Experimental results

In the laboratory, Fe3Al2(SiO4)3 (almandine, 673 K) shows a volume thermal expansion coefficient of 25 10⁻⁶/K. According to lab measurements, Ca2MgSi2O7 (akermanite, 300 K) has a volume thermal expansion coefficient of 27.1 10⁻⁶/K. According to lab measurements, Se (solid near melting point) has a volume thermal expansion coefficient of 180 10⁻⁶/K. According to lab measurements, CaMgSiO4 (298 K) has a volume thermal expansion coefficient of 32 10⁻⁶/K. In the laboratory, H2O (P63/mmc, ice Ih, 153.15 K) shows a volume thermal expansion coefficient of 77 10⁻⁶/K. In the laboratory, Zn shows a volume thermal expansion coefficient of 87 10⁻⁶/K. According to lab measurements, LiAlSiO4 (β-eucryptite) has a volume thermal expansion coefficient of -1.9 10⁻⁶/K. According to lab measurements, As2O3 (from density variation, relative to 0 C, 273 to 323 K) has a volume thermal expansion coefficient of 120 10⁻⁶/K. According to lab measurements, Na3KAl4Si4O16 (nepheline, 673 K) has a volume thermal expansion coefficient of 53 10⁻⁶/K. According to lab measurements, Tl (solid near melting point) has a volume thermal expansion coefficient of 124 10⁻⁶/K. According to lab measurements, NaF (Fm-3m, B1, 193 to 273 K) has a volume thermal expansion coefficient of 98 10⁻⁶/K. In the laboratory, MgSiO3 (Pbcn, protoenstatite) shows a volume thermal expansion coefficient of 40 10⁻⁶/K. In the laboratory, Ca3Al2(SiO4)3 (grossular, 293 to 673 K) shows a volume thermal expansion coefficient of 21 10⁻⁶/K. In the laboratory, SiO2 (quartz, from density temperature derivative, sum of linear coefficients, 298 K) shows a volume thermal expansion coefficient of 36.4 10⁻⁶/K. In the laboratory, Pd (298 K) shows a volume thermal expansion coefficient of 35.4 10⁻⁶/K. According to lab measurements, Fe3O4 (magnetite, 473 K) has a volume thermal expansion coefficient of 28.5 10⁻⁶/K.